Experimental results

composition & method & ferroelectric Curie temperature [K] \\
\hline
GeTe (α (rhombohedral)) & experiment & 670 \\
SrBi2Nb2O9 & experiment & 690 \\
TbMnO3 (orthorhombic, spin-cycloid onset, improper ferroelectric) & experiment & 27 \\
CuO (magnetically induced, ferroelectric only between 213 and 230 K) & experiment & 230 \\
K0.95Li0.05Ta0.31Nb0.69O3 (dielectric peak) & experiment & 500 \\
PbTiO3 (cubic to tetragonal) & experiment & 763 \\
Nd0.45Y0.55MnO3 (polarisation along c) & experiment & 24 \\
HBr (solid) & experiment & 90 \\
Nd0.025Ba1.95Na0.975Nb5O15 & experiment & 810 \\
SbSI0.35Br0.65 (approximate, first-order transition, in the dark) & experiment & 160 \\
BaTiO3 (perovskite, tetragonal to cubic, approximate) & experiment & 400 \\
FeSb2S4 (berthierite, natural crystal, Curie temperature from Curie-Weiss permittivity, along c) & experiment & 348 \\
Ba0.80Pb0.08Ca0.12TiO3 (ceramic) & experiment & 433 \\
KNbO3 & experiment & 708 \\
Pb(Mn0.0333Nb0.0667Zr0.468Ti0.432)O3 (film, perovskite, sputtered 0.3 um film) & experiment & 582 \\
PbTiO3 (cubic to tetragonal transition) & experiment & 763 \\
BaTiO3 (ceramic, tetragonal ferroelectric to cubic paraelectric, first order) & experiment & 400 \\
PbFe0.5Nb0.5O3 (perovskite, cubic to tetragonal, approximate) & experiment & 380 \\
KIO3 (approximate value) & experiment & 486 \\
HCl (solid, chain-ordering transition with polarisation anomaly) & experiment & 98 \\
LiNbO3 (R3c, congruent composition) & experiment & 1400 \\
KH2PO4 (approximate value) & experiment & 122 \\
Cu3B7O13Br (boracite, cubic -43m to orthorhombic mm2 transition) & experiment & 226 \\
Ni3B7O13Cl (boracite, cubic paraelectric to orthorhombic ferroelectric) & experiment & 610 \\
Sb2S3 (approximate value) & experiment & 325 \\
Bi2NiMnO6 (C2, monoclinic C2, bulk) & experiment & 485 \\
BaTiO3 (ceramic, perovskite) & experiment & 392 \\
PbZrO3 (approximate; narrow ferroelectric phase just below, antiferroelectric at lower temperature) & experiment & 500 \\
BiFeO3 & experiment & 1080 \\
NaBa2Nb5O15 (tetragonal) & experiment & 779 \\
BaTiO3 (cubic to tetragonal transition) & experiment & 380 \\
K4Os(CN)6(H2O)3 & experiment & 271 \\